Experimental results

Experiments find that K2Cd(CN)4 (approximate) has a melting point of 450 °C.
Experiment gives GeO2 a melting point of 1090 °C.
Experiment gives Na2S (in vacuum) a melting point of 1170 °C.
Experiments find that TaC has a melting point of 3880 °C.
Experiments find that BN (hexagonal, under N2) has a melting point of 3000 °C.
Experiment gives GeH2Br2 a melting point of -15 °C.
Experiments find that Mg3Bi2 has a melting point of 800 °C.
Experiment gives Li3Pb (incongruent) a melting point of 658 °C.
Experiment gives BaTe a melting point of 1510 °C.
Experiment gives CsB3O5 a melting point of 842 °C.
Experiments find that CaBr2(H2O)6 has a melting point of 34 °C.
Experiments find that PoCl4 (in chlorine) has a melting point of 300 °C.